Measurements on Ne (solid, 4.7 K) yield an elastic constant C12 of 0.97 GPa.

Measurements on Si (398 K) yield an elastic constant C12 of 63.25 GPa.

Measurements on YNi2B2C (300 K) yield an elastic constant C12 of 145 GPa.

Measurements on Hf (hexagonal, 298 K) yield an elastic constant C12 of 77.2 GPa.

By experiment, one obtains for CoO (below Neel temperature, 110 K) an elastic constant C12 of 183 GPa.

By experiment, one obtains for In (bct, 371 K) an elastic constant C12 of 39.6 GPa.

Measurements on (ZrO2)0.9(Y2O3)0.1 (cubic) yield an elastic constant C12 of 103 GPa.

Measurements on MgO (Fm-3m, rock-salt) yield an elastic constant C12 of 91 GPa.

Measurements on Y3Fe2(FeO4)3 (garnet, 298 K) yield an elastic constant C12 of 110.6 GPa.

Measurements on HgTe (F-43m, zincblende, 290 K) yield an elastic constant C12 of 38.1 GPa.

By experiment, one obtains for Mo an elastic constant C12 of 173 GPa.

By experiment, one obtains for Nb (Im-3m, bcc) an elastic constant C12 of 135 GPa.

By experiment, one obtains for Pb0.9765Tl0.0235 (296 K) an elastic constant C12 of 42.26 GPa.

Measurements on Pb (Fm-3m, fcc) yield an elastic constant C12 of 39 GPa.

Measurements on NaCl (cubic, 298 K) yield an elastic constant C12 of 12.8 GPa.

By experiment, one obtains for Ir (adiabatic, 298 K) an elastic constant C12 of 260 GPa.

Measurements on BP (F-43m, zincblende, 298 K) yield an elastic constant C12 of 100 GPa.

By experiment, one obtains for UO2 (uraninite, 298 K) an elastic constant C12 of 119 GPa.

By experiment, one obtains for V (Im-3m, bcc, 300 K) an elastic constant C12 of 120.17 GPa.

By experiment, one obtains for NaCl (extrapolated to 0 K, 0 K) an elastic constant C12 of 11.23 GPa.

By experiment, one obtains for KBr (373 K) an elastic constant C12 of 5.43 GPa.

By experiment, one obtains for Fe2SiO4 (300 K) an elastic constant C12 of 95.1 GPa.

Measurements on Sn yield an elastic constant C12 of 62 GPa.

By experiment, one obtains for NaMgF3 (perovskite (orthorhombic), 298 K) an elastic constant C12 of 49.5 GPa.